Experimental results

[lab-measured] Tl (α, 298 K): density = 11.86 g/cm³
[lab-measured] Ce (Fm-3m, α, fcc, phase not stable at 20 C, measurement temperature unclear): density = 8.24 g/cm³
[lab-measured] AgCuSe (orthorhombic, 423 K): density = 7.744 g/cm³
[lab-measured] IrSi3 (P63/mmc, hexagonal, AsNa3 type): density = 8.45 g/cm³
[lab-measured] PbMnTeO6 (kuranakhite): density = 6.71 g/cm³
[lab-measured] FeWO4 (P2/c, ferberite): density = 7.549 g/cm³
[lab-measured] SrTiO3 (Pm-3m, powder, cubic perovskite, X-ray density, powder annealed at 1300 C): density = 5.1147 g/cm³
[lab-measured] Cu2O (cuprite, given as specific gravity, 298 K): density = 6.14 g/cm³
[lab-measured] Ta6S: density = 15.18 g/cm³
[lab-measured] Ca3Al2Si3O12 (grossularite): density = 3.59 g/cm³
[lab-measured] Mn9Mg4Zn2As2Si2O17(OH)14 (macgovernite, specific gravity of mineral): density = 3.72 g/cm³
[lab-measured] AgSbS2 (miargyrite): density = 5.25 g/cm³
[lab-measured] CuO (tenorite, 299 K): density = 6.508 g/cm³
[lab-measured] Al(UO2)3(PO4)2O(OH)(H2O)7 (P21/c, upalite, calculated from X-ray cell): density = 3.94 g/cm³
[lab-measured] Mn2O3 (Ia-3, bixbyite): density = 5.1 g/cm³
[lab-measured] LiMoO2AsO4 (Pna21): density = 4.43 g/cm³
[lab-measured] KAlSi2O6 (leucite (tetragonal)): density = 2.49 g/cm³
[lab-measured] PbTiO3 (macedonite, tetragonal, natural mineral): density = 7.82 g/cm³
[lab-measured] K4GeSe4 (cubic, calculated from X-ray cell, 203 K): density = 3.155 g/cm³
[lab-measured] TaC (fcc, pyrolytic deposit): density = 14.5 g/cm³
[lab-measured] LiAlSi2O6 (spodumene, pink variety kunzite): density = 3.18 g/cm³
[lab-measured] ZrSiO4 (zircon, specific gravity, undissociated alpha form): density = 4.7 g/cm³
[lab-measured] H2O (ice, 273 K): density = 0.91672 g/cm³
[lab-measured] Pu (polycrystal, high-purity metal, vacuum cast and hot pressed, bulk specimen): density = 19.737 g/cm³
[lab-measured] Al2SiO4(OH)2 (topaz-OH): density = 3.37 g/cm³
[lab-measured] AsSe20 (amorphous, vitreous): density = 4.33 g/cm³
[lab-measured] K2S (cubic, 298 K): density = 1.81 g/cm³
[lab-measured] Ge (diamond, 298 K): density = 5.32 g/cm³
[lab-measured] Na5K2Ca(Al6Si6O24)(S5)(SH) (sulfhydrylbystrite): density = 2.391 g/cm³
[lab-measured] Mo (fibre): density = 10.3 g/cm³
[lab-measured] MnO (298 K): density = 5.4 g/cm³
[lab-measured] NaBeSi3O7(OH) (eudidymite): density = 2.6 g/cm³